KCa4Si8O20F(H2O)8 (at 589 nm, apophyllite, greatest principal value) by measurement -> refractive index 1.535
LiNbO3 (at 1e+06 nm, in the basal plane) by measurement -> refractive index 6.61
Ca2Al2SiO7 (P-421m, at 589 nm, gehlenite, least principal value) by measurement -> refractive index 1.658
Fe3(PO4)2(H2O)8 (at 589 nm, vivianite, greatest principal value, 298 K) by measurement -> refractive index 1.633